Laboratory data

Ag (film, at 10000 nm, evaporated) by measurement -> extinction coefficient 54
Co (at 589 nm) by measurement -> extinction coefficient 4.04
Ta (at 561 nm, bulk) by measurement -> extinction coefficient 2.81
W (at 589 nm, 300 K) by measurement -> extinction coefficient 2.84
Sn (film, at 1500 nm, white tin, 293 K) by measurement -> extinction coefficient 8.67
Ag (film, at 1500 nm, indicative, varies with preparation) by measurement -> extinction coefficient 10.615
Cu (film, at 617 nm) by measurement -> extinction coefficient 3.205
GaAs (at 653 nm) by measurement -> extinction coefficient 0.179
Al0.804Ga0.196As (at 399.9 nm, pseudo-optical function, no surface overlayer correction) by measurement -> extinction coefficient 0.437
C (film, at 633 nm, diamond-like carbon) by measurement -> extinction coefficient 0.71
Al (film, at 635.8 nm, evaporated in ultrahigh vacuum, unoxidized, composite data, 298 K) by measurement -> extinction coefficient 7.65
Al2O3 (R-3c, at 141.5 nm, corundum, in the basal plane, 298 K) by measurement -> extinction coefficient 0.011
Pt (film, at 1970 nm, sputtered) by measurement -> extinction coefficient 9.8
TiN0.2C0.8 (at 600 nm) by measurement -> extinction coefficient 2.3
Se (amorphous, film, at 400 nm) by measurement -> extinction coefficient 0.838
Au (film, at 1000 nm, evaporated mirror coating) by measurement -> extinction coefficient 6.044
Ge2Sb2Te5 (film, at 650 nm, hexagonal) by measurement -> extinction coefficient 4.3
Al (film, at 578 nm) by measurement -> extinction coefficient 6.33
Al (at 653 nm) by measurement -> extinction coefficient 7.82
TiO2 (film, at 500 nm) by measurement -> extinction coefficient 0.00075
C (at 600 nm, graphite, in the basal plane, 298 K) by measurement -> extinction coefficient 1.5552
GaAs (at 500000 nm) by measurement -> extinction coefficient 0.0013
NiSi (film, at 400 nm, polycrystalline film) by measurement -> extinction coefficient 1.986
InP (at 24790 nm) by measurement -> extinction coefficient 0.0335
Co (at 4762 nm) by measurement -> extinction coefficient 15.7
C (at 488 nm, graphite, in the basal plane) by measurement -> extinction coefficient 1.31
Au (film, at 650 nm, thick annealed film) by measurement -> extinction coefficient 3.97
InSb (at 20000 nm) by measurement -> extinction coefficient 0.002
Al (film, at 400 nm, evaporated opaque film) by measurement -> extinction coefficient 4.45
Ni (at 589 nm) by measurement -> extinction coefficient 3.39
Cu (at 589.3 nm, bulk metal) by measurement -> extinction coefficient 2.62
SiO2 (at 28650 nm, α-quartz, in the basal plane) by measurement -> extinction coefficient 0.01589